Rb0.30MoO3 (blue bronze) | experimental | unit cell b = 7.56 Å, c = 10.04 Å
Ni5.45GeTe2 (tetragonal) | experimental | unit cell c = 19.072 Å
K2Hg6S7 | experimental | unit cell a = 13.805 Å, c = 4.08 Å
CsSbCl6 | experimental | unit cell a = 12.284 Å, b = 6.433 Å, c = 12.366 Å